Q: What Pockels coefficient has been measured for CdTe (at 3390 nm, r231 (r41))?
A: 6.8 pm/V.

Task: give the experimental result for ZnSe (at 10600 nm, r41 = r52 = r63, low frequency, cubic).
Answer: Pockels coefficient 2.2 pm/V

Q: What Pockels coefficient has been measured for LiTaO3 (r22, 298 K)?
A: 1 pm/V.

Task: give the experimental result for GaAs (F-43m, at 1500 nm, zincblende, r41, unclamped, high-resistivity Cr-doped).
Answer: Pockels coefficient -1.36 pm/V

Q: What Pockels coefficient has been measured for ZnS (F-43m, at 400 nm, zincblende, r41, unclamped)?
A: 1.2 pm/V.

Q: What Pockels coefficient has been measured for BaTiO3 (at 546 nm, tetragonal (4mm), r51, clamped)?
A: 820 pm/V.

Q: What Pockels coefficient has been measured for GaN (at 633 nm, r33)?
A: 1.91 pm/V.

Task: give the experimental result for NH4H2PO4 (r63).
Answer: Pockels coefficient 8.3 pm/V